Measured properties

compound, source, linear thermal expansion coefficient [10⁻⁶/K]
"Y3Ga5O12 (Ia-3d, garnet, approximate average of literature data, 298 K)", experimental, 4.5
Eu (400 K), experimental, 26
"Fe (soft iron, 273 to 373 K)", experimental, 12
"Al2O3 (R-3c, sapphire, along c, 293 K)", experimental, 5.6
"Re (P63/mmc, hcp)", experimental, 6.2
"CaLa4(SiO4)3O (apatite, along a, 298 to 1253 K)", experimental, 10
Si3N4 (ceramic), experimental, 3.1
"Ti (polycrystal, commercially pure, ASTM grade 3, 293 to 588 K)", experimental, 9.5
"ZnTe (cubic, 283 K)", experimental, 8.2
"Zn2SiO4 (willemite, average over axes, 300 K)", experimental, 0.8
"AgInTe2 (I-42d, chalcopyrite)", experimental, 5.5
"BN (hexagonal, along c)", experimental, 30